Experimental results

MoB (α, tetragonal) by measurement -> unit cell a = 3.105 Å, c = 16.97 Å